Laboratory data

compound & method & refractive index \\
\hline
SiO2 (amorphous, film, at 248 nm) & experiment & 1.5 \\